The bandgap is 2.71 eV for Na2ZnSn2S6 and 1.88 eV for BaZnSnSe4.